Measured properties

| formula | activation energy of diffusion [eV], experimental |
|---|---|
| SiO2 (amorphous, ion implanted, N2 anneal, for As) | 4.7 |
| ZnTe (for Zn, 1053 to 1223 K) | 2.69 |
| SiO2 (amorphous, film, first of two listed data sets, for Au) | 0.8 |
| Mg1.8Fe0.2SiO4 (olivine, along IW oxygen buffer, for Cr, along c) | 3.0989 |
| Cr (bcc, activation enthalpy of Snoek relaxation, interstitial solute jumps, for N) | 1.19 |
| CuI (powder, α and β, for I, 643 to 773 K) | 1.48 |
| W (Im-3m, bcc, first term of two-exponential fit, for W, 1703 to 3413 K) | 5.45 |
| KCl (for Li, 773 to 1003 K) | 1.53 |
| Si (singly positive defect component, equilibrium, for B) | 3.46 |
| Nb (bcc, activation enthalpy of Snoek relaxation, interstitial solute jumps, for O) | 1.15 |
| Si (intrinsic, for Si, 1373 to 1685 K) | 5.02 |
| Nb (room-temperature region, for H, 298 K) | 0.11 |
| Co (for Co) | 2.8 |
| CsI (for Cs, 593 to 823 K) | 1.53 |
| Nb (interstitial impurity, for C) | 1.4 |
| Si (vacancy diffusion, for Sb) | 3.95 |